Experimental results

formula, source, monoclinic angle β [°]
"Al13Fe4 (θ, monoclinic)", lab-measured, 107.75
"CsBa2SnS4Cl (α, monoclinic)", lab-measured, 90.35
K8Th(MoO4)6 (monoclinic palmierite type), lab-measured, 116.83
Li4P2O7, lab-measured, 89.97
La2Ni5B4 (298 K), lab-measured, 125.2
"Cs1.38(H3O)0.35K0.29(UO2)1.99(V2O8)(H2O)1.07 (margaritasite, natural type material)", lab-measured, 106.01
Cs2SnS14 (monoclinic), lab-measured, 99.39
Na4.24Ag1.76Ge2Se7 (monoclinic), lab-measured, 102.98